Values from experiment

Measurements on Ta2O5 (typical value) yield a breakdown field of 5 MV/cm.
Measurements on Al2O3 (ceramic) yield a breakdown field of 0.15 MV/cm.
By experiment, one obtains for Al2O3 (ceramic, 99% grade alumina, typical value) a breakdown field of 0.15 MV/cm.
Measurements on Y2BaCuO5 (film, 1000 A layer on YBa2Cu3O7-d, before annealing) yield a breakdown field of 0.05 MV/cm.